Experiment gives BaAl4 a microindentation hardness of 280 kgf/mm².

Experiments find that YC2 (load 50 g) has a microindentation hardness of 708 kgf/mm².

Experiments find that CuCl (298 K) has a microindentation hardness of 11 kgf/mm².

Experiments find that Mo (film, deposited at 990 °C) has a microindentation hardness of 191 kgf/mm².

Experiments find that AlN has a microindentation hardness of 1230 kgf/mm².

Experiment gives Fe2B a microindentation hardness of 1340 kgf/mm².

Experiment gives WC (50 gf load) a microindentation hardness of 2400 kgf/mm².

Experiments find that VSi2 (hexagonal, approximate) has a microindentation hardness of 900 kgf/mm².

Experiments find that GaAs has a microindentation hardness of 720 kgf/mm².

Experiments find that ThB6 (20 g load) has a microindentation hardness of 1740 kgf/mm².

Experiments find that PrB6 (load 100 g) has a microindentation hardness of 2470 kgf/mm².

Experiments find that Ni (film, deposited at 220 °C, 298 K) has a microindentation hardness of 600 kgf/mm².

Experiments find that NiSi2 (120 g load) has a microindentation hardness of 800 kgf/mm².

Experiment gives WC (simple hexagonal, 50 g load) a microindentation hardness of 1730 kgf/mm².

Experiments find that WSi2 (C11b, 100 g load) has a microindentation hardness of 1310 kgf/mm².

Experiments find that CoSi2 (cubic) has a microindentation hardness of 889 kgf/mm².

Experiment gives Ru11B8 a microindentation hardness of 1307 kgf/mm².

Experiment gives Ni2Al3 a microindentation hardness of 720 kgf/mm².

Experiment gives MoSi2 (C11b, 100 g load) a microindentation hardness of 1290 kgf/mm².

Experiments find that Mg2Si (Fm-3m, CaF2 type, 573 K) has a microindentation hardness of 320 kgf/mm².

Experiment gives CuGaTe2 (I-42d, chalcopyrite) a microindentation hardness of 347 kgf/mm².

Experiments find that AgGaTe2 (I-42d, chalcopyrite) has a microindentation hardness of 260 kgf/mm².

Experiment gives Mo2B5 (rhombohedral) a microindentation hardness of 2350 kgf/mm².

Experiments find that ZrB2 (approximate, 1173 K) has a microindentation hardness of 600 kgf/mm².

Experiment gives Ta3B4 (load 50 g) a microindentation hardness of 3350 kgf/mm².

Experiments find that TiSi (load 100 g) has a microindentation hardness of 1039 kgf/mm².

Experiments find that MoSi2 (tetragonal) has a microindentation hardness of 1260 kgf/mm².

Experiment gives CrSi2 (P6222, hexagonal) a microindentation hardness of 1150 kgf/mm².

Experiment gives ZrB2 (ceramic, hot-pressed, 30 g load) a microindentation hardness of 2252 kgf/mm².

Experiments find that Cu2GeSe3 has a microindentation hardness of 391 kgf/mm².

Experiments find that YbC2 (load 400 g) has a microindentation hardness of 168 kgf/mm².

Experiments find that Ta5Si3 (100 g load) has a microindentation hardness of 1500 kgf/mm².